Measured properties

GaN (donor, tentatively Ga site, for C) by measurement -> defect level below the conduction band 0.4 eV
Ge (third acceptor level, Cu3-, substitutional, for Cu) by measurement -> defect level below the conduction band 0.26 eV
GaAs (donor, EL2, for O) by measurement -> defect level below the conduction band 0.82 eV
C (diamond, deep donor, substitutional, approximate, for N) by measurement -> defect level below the conduction band 1.7 eV
Si (substitutional, for Co) by measurement -> defect level below the conduction band 0.21 eV
Si (donor, substitutional on Si site, for As) by measurement -> defect level below the conduction band 0.054 eV
Si (acceptor, -/0 transition, overlaps phosphorus-vacancy E-center, carbon-implanted n-type, for divacancy) by measurement -> defect level below the conduction band 0.42 eV
GaAs (isolated vanadium on Ga site, for V) by measurement -> defect level below the conduction band 0.14 eV
Si (donor, for Re) by measurement -> defect level below the conduction band 0.35 eV
SiC (P63mc, film, 4H, donor, assigned to C site, for N) by measurement -> defect level below the conduction band 0.04 eV
CaAl2O4 (3+ ground state, optical photoionization threshold, for Tb, 298 K) by measurement -> defect level below the conduction band 4.77 eV
Si (after room-temperature storage; donor or acceptor nature disputed, for Fe) by measurement -> defect level below the conduction band 0.55 eV